Laboratory data

composition	elastic constant C44 (experimental) [GPa]
Mg1.8Fe0.2SiO4 (olivine, 700 K)	58.45